Band gap
- Na₂SrSiS₄: 3.87 eV
- LaRu₃Si₂: 0 eV
- bismuth silicon oxide (Bi₁₂SiO₂₀): 3.25 eV
- gadolinium disilicide (GdSi₂): 0 eV
- CeRh₂Si₂: 0 eV
- rhenium disilicide: 0.13 eV